Values from experiment

When In0.53Ga0.47As (F-43m, zincblende, 4.2 K) is measured, the electron mass is 0.041 m_e. When Te (at photon energy 44.3 meV, nonparabolic band, along c, 300 K) is measured, the electron mass is 0.079 m_e. When GaAs (F-43m, zincblende, Γ valley) is measured, the electron mass is 0.068 m_e. When Si (conductivity (optical) mass, n-type doped with P, As or Sb) is measured, the electron mass is 0.28 m_e. When PbSe (n-type, band edge, L-point ellipsoid, longitudinal, 1.2 to 4.2 K) is measured, the electron mass is 0.07 m_e. When InAs (density-of-states, low temperature) is measured, the electron mass is 0.0239 m_e. Researchers measured InSb (smallest effective mass) and found that its electron mass is 0.015 m_e. When Ba8Ga16Si30 (density-of-states, single parabolic band analysis, approximate, 298 K) is measured, the electron mass is 2 m_e.